Laboratory data

composition, source, elastic constant C11 [GPa]
"B2O3 (amorphous, 300 K)", experimental, 20.71
"Ti0.720Nb0.201Ta0.046Zr0.033 (Im-3m, β (bcc), composition converted from wt%)", experimental, 128.4
"CaF2 (fluorite, 293 K)", experimental, 164.4
Fe2SiO4 (550 K), experimental, 257
Be, experimental, 289
"Y3Al5O12 (Ia-3d, garnet, 298 K)", experimental, 333.2
SrO (140 K), experimental, 177.6
"Na (cubic, 299 K)", experimental, 7.39
V, experimental, 228
Zn (295 K), experimental, 163.68
RbF, experimental, 57
Al2O3 (1300 K), experimental, 451.9
"Ce (Fm-3m, γ (fcc))", experimental, 26
B5.6C (298 K), experimental, 542.81
"MgAl2O4 (Fd-3m, spinel, natural crystal, adiabatic, before heat treatment, 298 K)", experimental, 292.5
Si, experimental, 163
"CaMoO4 (I41/a, powellite, 298 K)", experimental, 144
"LiIO3 (α, 293 K)", experimental, 83
"Co (P63/mmc, hcp, 373 K)", experimental, 301.5
"(ZrO2)0.8891(Y2O3)0.1109 (cubic, 973 K)", experimental, 356.6
Al2SiO4F2 (topaz), experimental, 282
Bi (80 K), experimental, 68.6
RbBr (260 K), experimental, 32.57
GaSb, experimental, 88.3
"Ni2SiO4 (olivine, 298 K)", experimental, 340
"Ti0.6821Nb0.2460Ta0.0361Zr0.0358 (Im-3m, β (bcc), composition converted from wt%)", experimental, 131
NdB6 (200 K), experimental, 469
"SiO2 (quartz, constant electric field)", experimental, 86.74
"Th (cubic, 298 K)", experimental, 77
"Er (hexagonal, 298 K)", experimental, 84.1
"Si (p-type, 0.22 ohm cm, 298 K)", experimental, 165.25
"CuZn (adiabatic, 298 K)", experimental, 129